Values from experiment

When U3Bi4 is measured, the Curie temperature is 108 K. When Tb5Si2Ge2 (monoclinic (M), monoclinic phase, from linear fit to inverse susceptibility) is measured, the Curie temperature is 112 K. Researchers measured NpC (Fm-3m, NaCl type, transition to antiferromagnetic phase) and found that its Curie temperature is 220 K. When La0.5Sm0.2Ba0.3MnO3 is measured, the Curie temperature is 225 K. When Eu2IrH5 (Fm-3m) is measured, the Curie temperature is 20 K. When CrO2 (rutile) is measured, the Curie temperature is 383 K. Researchers measured MgFe2O4 and found that its Curie temperature is 715 K. Researchers measured La0.56Pb0.44MnO3 (second of two determination methods) and found that its Curie temperature is 350 K. Researchers measured Fe0.9Ga0.1BO3 and found that its Curie temperature is 319 K. When Ho is measured, the Curie temperature is 20.15 K. Researchers measured La0.7Sr0.3MnO3 (R-3c, rhombohedral, approximate) and found that its Curie temperature is 370 K. Researchers measured Pd0.95Mn0.05 and found that its Curie temperature is 2 K.